Experimental results

## TaSi2 (hexagonal)
Lab-measured results
unit cell: a = 4.78 Å, c = 6.56 Å